| compound | hole mass [m_e], experimental |
|---|---|
| Si (conductivity mass, light holes, 4 K) | 0.16 |
| Ge (light holes) | 0.042 |
| Ga0.5In0.5Sb (polycrystal, 2.6e+17 carriers per cm³, p-type, 300 K) | 0.19 |
| InP (F-43m, zinc blende, light holes, 300 K) | 0.12 |
| GaN (300 K) | 0.8 |
| GaAs (zincblende, light holes, 300 K) | 0.082 |
| GaSb (weighted average) | 0.39 |
| GaSb (optical effective mass, p-type) | 0.23 |